Experimental results

According to lab measurements, ZnSO4 (Pnma, at 589 nm, orthorhombic, greatest principal value) has a refractive index of 1.67.